The accepted value for the band gap of CdS (wurtzite) is about 2.42 eV. Take the band gap of Tl4SiS4 to be 2.2 eV. What is the band gap of Li2CoSnS4? It is approximately 2.42 eV. Consider CsCuS6, which has a band gap of around 2.2 eV. FeTa3S6 has no band gap: it is a metal. Cs2ZnGe3S8 is a wide-gap material. Its band gap is about 3.32 eV.